Values from experiment

## MnSO4(H2O)4
Lab-measured results
unit cell: a = 6.02 Å, b = 13.76 Å, c = 8.01 Å